{"formula": "NaNO2 (at 588.9 nm, greatest principal value)", "source": "measured", "refractive index": 1.6555}
{"formula": "BaAl2O4(H2O)6 (at 589 nm, greatest principal value)", "source": "measured", "refractive index": 1.54}
{"formula": "PbF2 (at 589 nm, cubic)", "source": "measured", "refractive index": 1.767}
{"formula": "CdS (at 589 nm, greenockite, in the basal plane)", "source": "measured", "refractive index": 2.505}
{"formula": "Cu2OSO4 (at 589 nm, least principal value)", "source": "measured", "refractive index": 1.715}
{"formula": "Al6Si2O13 (at 589 nm, mullite, middle principal value)", "source": "measured", "refractive index": 1.644}
{"formula": "Fe2(SO4)3(H2O)6 (at 589 nm, lausenite, natural mineral, middle principal value)", "source": "measured", "refractive index": 1.628}
{"formula": "P2O5 (at 589 nm, R form, greatest principal value)", "source": "measured", "refractive index": 1.589}